Experimental results

SiC (at 589 nm, moissanite, hexagonal) | measured | birefringence 0.046